Values from experiment

Task: give the experimental result for V (Im-3m, bcc, to rhombohedral, non-hydrostatic, approximate).
Answer: transition pressure 30 GPa

Task: give the experimental result for LiNH2 (I-4, α, tetragonal, to β-LiNH2, approximate onset, complete near 14 GPa).
Answer: transition pressure 12 GPa